As measured, CuSeO3(H2O)2 (P212121, chalcomenite) is found to have a density of 3.3 g/cm³.

As measured, Mg2CO3(OH)2(H2O)3 (C2/m, artinite) is found to have a density of 2 g/cm³.

Na4P2O7(H2O)10 (monoclinic) was studied experimentally, and its density equals 1.8 g/cm³.

As measured, Sn (α (grey tin), 274 K) is found to have a density of 5.8 g/cm³.

As measured, Na2Pb6Nd2(AsO4)6Cl2 (P63/m, powder, apatite-type, X-ray density from cell) is found to have a density of 6.5 g/cm³.

MgSiO3 (pyroxene (enstatite)) was studied experimentally, and its density equals 3.2 g/cm³.

As measured, KAlSi3O8 (orthoclase, from specific gravity) is found to have a density of 2.6 g/cm³.

As measured, NaBF4 (ferruccite) is found to have a density of 2.5 g/cm³.

As measured, ZrB12 (given as specific gravity) is found to have a density of 3.6 g/cm³.

Ag3AsS3 (R3c, proustite, 299 K) was studied experimentally, and its density equals 5.6 g/cm³.

(CdSO4)3(H2O)8 was studied experimentally, and its density equals 3 g/cm³.

As measured, Al2SiO5 (sillimanite, natural mineral, specific gravity) is found to have a density of 3.2 g/cm³.

As measured, AlB12 is found to have a density of 2.6 g/cm³.

K2EuSiSe5 (monoclinic, calculated from X-ray cell, 171 K) was studied experimentally, and its density equals 4.2 g/cm³.

As measured, MnF2 (P42/mnm, rutile, 293 K) is found to have a density of 3.9 g/cm³.

As measured, Rb2O3 (I-43d, D7_3) is found to have a density of 3.5 g/cm³.